Reported measurements

| compound | heat capacity [J/(mol K)], measured |
|---|---|
| SnI2 (298 K) | 78 |
| CaCO3 (R-3c, calcite, mean over 0-50 C, 273 to 323 K) | 78 |
| K (304.7 K) | 30 |
| Nb | 25 |
| SiO2 (quartz, 298 K) | 45 |
| Al | 26 |
| NiS (298 K) | 45 |
| VO (298.15 K) | 46 |
| Sb2Se3 (Pnma, 298 K) | 125 |
| CaSO4(H2O)0.5 (alpha, 298.15 K) | 119 |
| Ag2CrO4 (298 K) | 142 |
| Pt (293 K) | 26 |
| PH4I (298 K) | 110 |
| CaO (293 K) | 44 |
| Lu (P63/mmc, hcp, 298 K) | 27 |
| Hg2F2 (298 K) | 100 |
| KHF2 (alpha, 298 K) | 77 |
| B2O3 (298.15 K) | 63 |
| ZnGeP2 | 78 |
| Ti (film, 298 K) | 26 |
| NbO (NaCl type with ordered vacancies, from fit to enthalpy data measured at 420-1702 K, 298.15 K) | 41 |
| Al2O3 (298 K) | 78 |
| W (Im-3m, bcc, 298 K) | 26 |
| CsCl (sII, 298.15 K) | 52 |
| K (293 K) | 29 |
| RbCl (Fm-3m, B1, 298.15 K) | 52 |
| Zn (polycrystal, commercial, 0.08% Pb, 273 to 373 K) | 26 |
| BiI3 (298 K) | 106 |
| ZrN (Fm-3m, B1, 298 K) | 40 |
| MoO3 (298 K) | 78 |
| CaSO4 (298 K) | 100 |
| Li2TiO3 (300 K) | 111 |